Experimental results

According to lab measurements, Sn (film, thin layers) has a superconducting temperature of 6.1 K.

According to lab measurements, YbMo6S8 has a superconducting temperature of 9.1 K.

In the laboratory, LaAg shows a superconducting temperature of 0.94 K.

According to lab measurements, Ti0.99Ir0.01 (α martensite, as-cast) has a superconducting temperature of 1 K.

In the laboratory, CePt3Si (bulk phase; crystal also contains minor higher-Tc inclusions) shows a superconducting temperature of 0.45 K.

According to lab measurements, MnU6 (D2c) has a superconducting temperature of 2.3 K.

In the laboratory, Ca0.5Na0.5Fe2As2 (122 type, approximate) shows a superconducting temperature of 20 K.

According to lab measurements, Mo3Ge (Pm-3n, A15, highest reported, composition may deviate from 3:1) has a superconducting temperature of 1.8 K.

According to lab measurements, Mo6Te6I2 (Chevrel phase, rhombohedral) has a superconducting temperature of 2.6 K.

According to lab measurements, RuEu1.5Ce0.5Sr2Cu2O10 (ceramic, oxygen content 10-delta, annealed under 54 atm oxygen) has a superconducting temperature of 45 K.

In the laboratory, Li2Mo6S8 (hR15 (Mo6PbS8 type)) shows a superconducting temperature of 4.2 K.

According to lab measurements, ScMo6S8 (Chevrel (PbMo6S8 type)) has a superconducting temperature of 3.6 K.

According to lab measurements, CuS2 (Pa-3, pyrite, synthesized under high pressure) has a superconducting temperature of 1.5 K.

According to lab measurements, MgB2 (film, approximate, two-step post-annealed film) has a superconducting temperature of 39 K.

In the laboratory, Re3Zr (A12) shows a superconducting temperature of 7.4 K.

In the laboratory, Mo6S6Br2 (Chevrel phase, rhombohedral) shows a superconducting temperature of 14 K.